Experimental results

WC was studied experimentally, and its melting point equals 2770 °C.
As measured, Hf (β, bcc) is found to have a melting point of 2231 °C.
ZrN (Fm-3m, NaCl type, at 0.1 MPa) was studied experimentally, and its melting point equals 2980 °C.
As measured, BeCl2 (anhydrous) is found to have a melting point of 416 °C.